Experimental results

## GaP (X valley, transverse, 298 K)
Measured results
electron mass: 0.25 m_e

## GaAs (300 K)
Measured results
electron mass: 0.068 m_e

## InSb (4e+18 carriers per cm³, n-type, heavily doped, at Fermi level)
Measured results
electron mass: 0.041 m_e

## InGaZnO4 (amorphous, film, high-quality film, Drude analysis)
Measured results
electron mass: 0.33 m_e